[experimental] GaAs (donor, for Pb): defect level below the conduction band = 0.00577 eV
[experimental] CdTe (donor on Te site, for Cl): defect level below the conduction band = 0.014 eV
[experimental] Si (labelled D (electron trap), implanted impurity, for Sr): defect level below the conduction band = 0.28 eV
[experimental] Si (metastable defect, for substitutional P-interstitial C pair): defect level below the conduction band = 0.23 eV
[experimental] KBr (thermal trap depth, undeformed, additively coloured, peak at -112 C, literature frequency factor used, for F' centre (anion vacancy with two electrons)): defect level below the conduction band = 0.35 eV
[experimental] CdSe (deep donor, ionization of Cr2+, for Cr, 80 K): defect level below the conduction band = 1.25 eV
[experimental] Si (electron-irradiated n-type Czochralski silicon, for vacancy-oxygen complex (A centre)): defect level below the conduction band = 0.16 eV
[experimental] GaP (F-43m, zincblende, donor, P site, for Li): defect level below the conduction band = 0.091 eV
[experimental] InSb (deep level, thermal ionisation energy, for Cr): defect level below the conduction band = 0.074 eV
[experimental] Si (for Mn): defect level below the conduction band = 0.21 eV
[experimental] Si (donor, emission activation energy, for oxygen donor): defect level below the conduction band = 0.07 eV
[experimental] Ge (donor, for P): defect level below the conduction band = 0.012 eV
[experimental] Si (1 MeV electron irradiated, for phosphorus-vacancy pair): defect level below the conduction band = 0.44 eV
[experimental] Ge (donor, rounded value, for P): defect level below the conduction band = 0.01 eV
[experimental] GaAs (electron trap, thermal emission activation energy, for Cr): defect level below the conduction band = 0.65 eV
[experimental] Si (donor, for thermal donor): defect level below the conduction band = 0.07 eV
[experimental] Si (double donor, 0/+ transition, substitutional, for S): defect level below the conduction band = 0.31 eV
[experimental] Ge (electron trap, activation energy, for substitutional Fe-H complex): defect level below the conduction band = 0.287 eV
[experimental] GaAs (simple donor, for Sn): defect level below the conduction band = 0.006 eV
[experimental] Si (double acceptor, (-/--), substitutional, for Cd): defect level below the conduction band = 0.45 eV
[experimental] SiC (R3m, 3.5e+17 carriers per cm³, 15R, donor, compensated n-type, for N): defect level below the conduction band = 0.04 eV
[experimental] Si (electron trap, for oxygen-vacancy complex): defect level below the conduction band = 0.18 eV
[experimental] Si (donor, ++/0 as printed, for sulfur pair S2): defect level below the conduction band = 0.37 eV
[experimental] GaN (deep level in Si-doped GaN, for Si): defect level below the conduction band = 0.4 eV
[experimental] Ge (second acceptor level, for Ag): defect level below the conduction band = 0.29 eV
[experimental] GaAs (deep donor EL2, As on Ga site, for As antisite): defect level below the conduction band = 0.77 eV
[experimental] SiC (P63mc, 4H, donor, C site, one of two inequivalent sites, for N): defect level below the conduction band = 0.124 eV
[experimental] ZnO (film, donor, for Al): defect level below the conduction band = 0.08 eV
[experimental] Si (Er and O co-implanted, for Er-O complex): defect level below the conduction band = 0.15 eV
[experimental] Ge (acceptor, electron release from doubly negative Au, for Au): defect level below the conduction band = 0.2 eV
[experimental] Si (donor, for Tc): defect level below the conduction band = 0.35 eV
[experimental] Si (substitutional double donor, second ionization (+/2+), for S): defect level below the conduction band = 0.61 eV